Reported measurements

According to lab measurements, SiO2 (amorphous, film, approximate, stoichiometric SiO2, with Al) has a Schottky barrier for electrons of 3.2 eV.

In the laboratory, Si ((111) face, intimate contact on vacuum-cleaved surface, with Ag) shows a Schottky barrier for electrons of 0.68 eV.

According to lab measurements, Si (lightly doped n-type, with Pd) has a Schottky barrier for electrons of 0.7 eV.

According to lab measurements, Si (n-type, highest reported value, with PtSi) has a Schottky barrier for electrons of 0.84 eV.